Reported measurements

composition, source, refractive index
"Ba2TiSi2O8 (at 589 nm, fresnoite, tetragonal, along c)", lab-measured, 1.765
"Ba2NaNb5O15 (at 532.1 nm, point group mm2, middle principal value)", lab-measured, 2.3656
"KNbO3 (at 514 nm, along c)", lab-measured, 2.21
"Rb2Mg(SO4)2(H2O)6 (at 486.1 nm, monoclinic Tutton's salt, least principal value)", lab-measured, 1.4724
"CdSe (at 800 nm, hexagonal, point group 6mm, along c)", lab-measured, 2.6607
KBr (at 538 nm), lab-measured, 1.5599
"SiO2 (amorphous, at 587.6 nm, vitreous silica, fused rock crystal)", lab-measured, 1.4586
Ge, lab-measured, 4.09
"SrB6O10(H2O)4 (P21/c, at 589 nm, tunellite, middle principal value)", lab-measured, 1.534
TiO2 (at 10600 nm), lab-measured, 1.445
"NaAlAsO4F (durangite, natural mineral)", lab-measured, 1.673
"CeO2 (film, at 550 nm, substrate at room temperature, inhomogeneous film)", lab-measured, 2.2
"PbFe6(SO4)4(OH)12 (at 589 nm, middle principal value)", lab-measured, 1.875
"CaCO3 (R-3c, powder, calcite, pigment, direction-averaged)", lab-measured, 1.57
"As2S3 (amorphous, at 576.96 nm, 298 K)", lab-measured, 2.6632
"CaMgPO4F (at 589 nm, isokite, natural mineral, about 1.6 wt% SrO, middle principal value)", lab-measured, 1.595
"Hg2OCl (at 589 nm, terlinguaite, greatest principal value)", lab-measured, 2.66
"Ba(ClO4)2(H2O)3 (at 589 nm, greatest principal value)", lab-measured, 1.533
PbF2 (at 400 nm), lab-measured, 1.818
"Co(UO2)2(AsO4)2(H2O)8 (at 589 nm, metakirchheimite)", lab-measured, 1.644
"NH4HF2 (at 589 nm, solid, greatest principal value, 298 K)", lab-measured, 1.394
ZnTe (at 8000 nm), lab-measured, 2.8
"KH2PO4 (at 1000 nm, along c)", lab-measured, 1.463
"Al2O3 (corundum, blue sapphire)", lab-measured, 1.794